Measured properties

| formula | Curie-Weiss temperature [K], measured |
|---|---|
| MnCr2S4 | -10 |